Experimental results

ZnO (P63mc, film, wurtzite, Al-doped, Al/Zn 0.01, sol-gel, annealed at 600 C) was studied experimentally, and its unit cell equals a = 3.24 Å, c = 5.2 Å.
As measured, TlSe (I4/mcm, B37) is found to have a unit cell of a = 8.02 Å.
SrNH (Fm-3m, NaCl type, structure type probable) was studied experimentally, and its unit cell equals a = 5.45 Å.
YCrO3 (orthorhombic Pbnm) was studied experimentally, and its unit cell equals a = 5.25 Å, b = 5.52 Å, c = 7.54 Å.
Tl2S5 (orthorhombic) was studied experimentally, and its unit cell equals a = 10.57 Å, b = 23.45 Å, c = 8.88 Å.
KNiF3 (Pm-3m, powder, perovskite, 298 K) was studied experimentally, and its unit cell equals a = 4.01 Å.
As measured, Ti19.03V74.99Fe4.71Zr1.26 (Im-3m, bcc, main phase of as-cast two-phase alloy, composition by EDS) is found to have a unit cell of a = 3.08 Å.
GdSrNiO4 (I4/mmm, K2NiF4 type) was studied experimentally, and its unit cell equals a = 3.77 Å, c = 12.23 Å.
ZrO2 (P42/nmc, tetragonal, fluorite-type non-primitive cell, 1425 K) was studied experimentally, and its unit cell equals a = 5.15 Å, c = 5.27 Å.
GaN (P63mc, wurtzite) was studied experimentally, and its unit cell equals a = 3.17 Å, c = 5.15 Å.
As measured, Y2Rh3Sn5 is found to have a unit cell of a = 4.39 Å, b = 26.21 Å, c = 7.16 Å.
Ag2S (argentite, cubic C3 type) was studied experimentally, and its unit cell equals a = 4.91 Å.